Measured properties

As measured, Xe (solid, sublimation enthalpy to atoms) is found to have a cohesive energy of 15 kJ/mol.
As measured, Tc (standard sublimation enthalpy, 298 K) is found to have a cohesive energy of 678 kJ/mol.
As measured, Pr (enthalpy of atomization from standard state, 298 K) is found to have a cohesive energy of 356 kJ/mol.
As measured, InP is found to have a cohesive energy of 630 kJ/mol.
As measured, Mn (enthalpy of atomisation at 298 K, 298.15 K) is found to have a cohesive energy of 281 kJ/mol.
As measured, Na (bcc, heat of atomization) is found to have a cohesive energy of 108 kJ/mol.
Xe (solid, sublimation enthalpy) was studied experimentally, and its cohesive energy equals 15 kJ/mol.
As measured, P4O10 (298 K) is found to have a cohesive energy of 6730 kJ/mol.
Ni (enthalpy of atomization at 298 K, from standard state, 298 K) was studied experimentally, and its cohesive energy equals 430 kJ/mol.
Li (atomisation enthalpy at 25 C, 298 K) was studied experimentally, and its cohesive energy equals 159 kJ/mol.
K (standard enthalpy of atomisation from standard state, not 0 K) was studied experimentally, and its cohesive energy equals 90 kJ/mol.
As measured, Co (atomisation enthalpy at 298 K, 298.15 K) is found to have a cohesive energy of 425 kJ/mol.
C (diamond, atomization enthalpy at 298 K, 298 K) was studied experimentally, and its cohesive energy equals 713 kJ/mol.
Sc (standard enthalpy of atomisation at 298.15 K, 298 K) was studied experimentally, and its cohesive energy equals 378 kJ/mol.
Rh (enthalpy of atomization at 298.15 K, 298.15 K) was studied experimentally, and its cohesive energy equals 557 kJ/mol.
B (atomisation enthalpy at 298.15 K, 298 K) was studied experimentally, and its cohesive energy equals 563 kJ/mol.
NH4NO3 (solid, enthalpy of atomisation at 298.15 K, 298.15 K) was studied experimentally, and its cohesive energy equals 2930 kJ/mol.
As measured, Mg (standard enthalpy of vaporization to monatomic gas at 298 K, 298 K) is found to have a cohesive energy of 147 kJ/mol.
Sm (0 K) was studied experimentally, and its cohesive energy equals 206 kJ/mol.
As measured, Ga (enthalpy of atomisation) is found to have a cohesive energy of 277 kJ/mol.
As measured, Te (enthalpy of atomization at 298 K, 298 K) is found to have a cohesive energy of 199 kJ/mol.
Sn (atomisation enthalpy) was studied experimentally, and its cohesive energy equals 303 kJ/mol.
Sc (standard enthalpy of formation of gas, 298 K, 298.15 K) was studied experimentally, and its cohesive energy equals 378 kJ/mol.
As measured, Si (bulk heat of sublimation) is found to have a cohesive energy of 450 kJ/mol.